CuInSe2 (chalcopyrite, approximate value) by measurement -> electron affinity 4.6 eV
CdSe (P63mc, wurtzite) by measurement -> electron affinity 4.58 eV
Zn2SnO4 by measurement -> electron affinity 4.1 eV
Kr (film, solid, lightly doped (<1%) solid; from conduction band minimum relative to vacuum) by measurement -> electron affinity 0.23 eV